Laboratory data

[lab-measured] LiFeSO4F (powder, tavorite): unit cell = a = 5.175 Å, b = 5.494 Å, c = 7.222 Å
[lab-measured] Cu1.058Fe1.058S2 (powder, cubic β-chalcopyrite, overall product composition, some α phase present): unit cell = a = 10.594 Å